Measured properties

La0.75Sr0.11Ca0.14MnO3 (ceramic, pulsed laser deposition target) by measurement -> Curie temperature 280 K
NpOs2 (Laves) by measurement -> Curie temperature 9 K
MnCr0.6Al1.4O4 (Fd-3m, spinel) by measurement -> Curie temperature 29 K
HoAl1.76Ni0.24 by measurement -> Curie temperature 37 K
Gd5Ge2Si1.54Sn0.46 (first-order magneto-structural transition) by measurement -> Curie temperature 218.4 K
Ni45Mn36.5In13.5Co5 (glass-coated microwire annealed 823 K for 30 min, approximate) by measurement -> Curie temperature 280 K
GdFe2 (Fd-3m, C15 (MgCu2 type)) by measurement -> Curie temperature 785 K
Tb (bulk, ferromagnetic to helical antiferromagnetic) by measurement -> Curie temperature 220 K
Fe0.512Ni0.488 ({100}<100> textured) by measurement -> Curie temperature 773 K
Fe3O4 (ferrimagnetic) by measurement -> Curie temperature 860 K
NpOs2 (Fd-3m, MgCu2 type) by measurement -> Curie temperature 7.9 K
FeNiP by measurement -> Curie temperature 95 K